Measurements on MnCO3 (rhodochrosite, 300 K) yield a heat capacity of 80.87 J/(mol K).

Measurements on Sm (298.15 K) yield a heat capacity of 29.53 J/(mol K).

By experiment, one obtains for Al2O3 (R-3c, corundum, 298 K) a heat capacity of 78.7 J/(mol K).

By experiment, one obtains for Eu (bcc) a heat capacity of 27.4 J/(mol K).

By experiment, one obtains for Sc (mean over 0-100 C, 273 to 373 K) a heat capacity of 25.1 J/(mol K).

By experiment, one obtains for Cd a heat capacity of 26.9 J/(mol K).

Measurements on In yield a heat capacity of 27.64 J/(mol K).

Measurements on CaCl2(H2O)6 (solid) yield a heat capacity of 313 J/(mol K).

Measurements on SiO2 (amorphous, quartz glass, 273 K) yield a heat capacity of 42 J/(mol K).

Measurements on Si3N4 (ceramic, commercial dense grade) yield a heat capacity of 98 J/(mol K).

By experiment, one obtains for BeAl2O4 (Pnma, chrysoberyl, 298 K) a heat capacity of 104.6 J/(mol K).

Measurements on P (300 K) yield a heat capacity of 23.8 J/(mol K).